Laboratory data

Experiment gives Ca (Pm-3m, simple cubic (Ca-III), to Ca-IV) a transition pressure of 113 GPa.
Experiment gives Fe0.98O (Fm-3m, powder, NaCl-type cubic (B1), to rhombohedral, hydrostatic (neon medium), 300 K) a transition pressure of 16 GPa.
Experiments find that Se (monoclinic, to metallic state) has a transition pressure of 12 GPa.
Experiment gives K2Mg(CO3)2 (to monoclinic phase, on compression) a transition pressure of 8.1 GPa.
Experiment gives Pb3MgNb2O9 (Pm-3m, cubic perovskite) a transition pressure of 4.5 GPa.
Experiment gives FeO (powder, cubic wüstite, to rhombohedral structure, slightly iron-deficient sample, 298 K) a transition pressure of 12 GPa.
Experiment gives Si (δ (orthorhombic), to ε, hcp Mg type) a transition pressure of 43 GPa.
Experiments find that Na (to hP4 (printed h4p), 300 K) has a transition pressure of 200 GPa.
Experiment gives N2 (ζ, to amorphous non-molecular semiconducting phase, large hysteresis, 298 K) a transition pressure of 140 GPa.
Experiment gives NH4NO3 (II, to phase IV, 338.5 K) a transition pressure of 0.09807 GPa.
Experiment gives NaH (Fm-3m, rock-salt, to CsCl structure) a transition pressure of 29 GPa.
Experiments find that NiF2 (P42/mnm, rutile, to CaF2 type, coordination 6 to 8) has a transition pressure of 8.5 GPa.
Experiment gives Sn (oI2-Sn, onset of transition to bcc (cI2), approximate, phases coexist to 70 GPa, 298 K) a transition pressure of 40 GPa.
Experiments find that Hf (P63/mmc, α (hcp, A3), to hexagonal ω phase, Hf(II)) has a transition pressure of 38.8 GPa.
Experiments find that Hg (mC6-Hg, to hP2-Mg type (hcp), 298 K) has a transition pressure of 37 GPa.
Experiment gives CuMoO4 (P-1, α, to triclinic γ-CuMoO4) a transition pressure of 0.2 GPa.
Experiment gives GaP (F-43m, zincblende, to high-pressure phase GaP-II) a transition pressure of 22 GPa.
Experiment gives C60 (fcc, to simple cubic (sc) structure, 298 K) a transition pressure of 0.4 GPa.
Experiments find that Se (monoclinic, to metallic state) has a transition pressure of 23 GPa.
Experiment gives Eu (Im-3m, bcc, to hcp) a transition pressure of 12.5 GPa.
Experiment gives Zr (ω, AlB2 type hP3, to Zr-IV, bcc, 298 K) a transition pressure of 35 GPa.
Experiments find that Fe1.05Te (tetragonal, to collapsed tetragonal) has a transition pressure of 4 GPa.
Experiment gives GaSb (F-43m, zincblende, to beta-Sn structure, increasing pressure) a transition pressure of 6.2 GPa.
Experiment gives CdSe (ZnS type, to NaCl or NiAs type, coordination 4 to 6) a transition pressure of 2 GPa.
Experiments find that Ge (oI4-Sn type, to hP1-BiIn type; lower stability limit of new phase, 298 K) has a transition pressure of 85 GPa.
Experiment gives Mn (cI58 (alpha-Mn type), to cI2 (bcc, W type)) a transition pressure of 165 GPa.
Experiments find that CsMnO4 (I, to II, 373 K) has a transition pressure of 1.2651 GPa.
Experiments find that Si (Fd-3m, diamond cubic, to beta-Sn structure (Si II)) has a transition pressure of 12 GPa.
Experiment gives CsZr2(PO4)3 (R-3c, to R3 structure, 298 K) a transition pressure of 3.4 GPa.
Experiment gives AlN (P63mc, wurtzite, to NaCl structure, onset, complete at 20 GPa, possibly no pressure medium) a transition pressure of 14 GPa.
Experiment gives HgSe (F-43m, zincblende, to cinnabar) a transition pressure of 0.74 GPa.
Experiment gives GeO2 (α-quartz type, to amorphous, static pressure, approximate) a transition pressure of 10 GPa.